## GaP (acceptor, Co on Ga site, for Co)
Measured results
defect level above the valence band: 0.41 eV

## Si (donor, for boron interstitial-boron substitutional complex (BiBs))
Measured results
defect level above the valence band: 0.29 eV

## Si (donor, interstitial Cr, substitutional Ga, for Cr-Ga pair)
Measured results
defect level above the valence band: 0.48 eV

## Si (donor, for Fe-Al pair)
Measured results
defect level above the valence band: 0.19 eV

## CaO (acceptor, hole release energy, for Ca vacancy)
Measured results
defect level above the valence band: 1.1 eV

## Si (hole trap, for (Fe_i)2V complex (two interstitial Fe, vacancy))
Measured results
defect level above the valence band: 0.53 eV

## GaAs (film, shallow acceptor ionization energy, p-type epitaxial, for Zn)
Measured results
defect level above the valence band: 0.0305 eV

## C (film, diamond, acceptor, approximate optical photoionization onset, nominally undoped CVD film, for B, 77 K)
Measured results
defect level above the valence band: 0.37 eV

## Ge (acceptor, for Cu)
Measured results
defect level above the valence band: 0.039 eV

## GaAs (acceptor, activation energy of p-type dark conduction, semi-insulating, for Cu)
Measured results
defect level above the valence band: 0.42 eV

## GaAs (acceptor, complex centre, approximate, LPE material, for Si)
Measured results
defect level above the valence band: 0.22 eV

## Si (acceptor, gamma-irradiated, tentative identification, for phosphorus-two-vacancy complex (PV2))
Measured results
defect level above the valence band: 0.35 eV